- Al (mean over 0 to 100 C, 273 to 373 K): heat capacity (lab-measured) 23.7 J/(mol K)
- W (293 K): heat capacity (lab-measured) 25.37 J/(mol K)
- Fe2O3 (hematite, 295 K): heat capacity (lab-measured) 99 J/(mol K)
- Pr (298 K): heat capacity (lab-measured) 27.5 J/(mol K)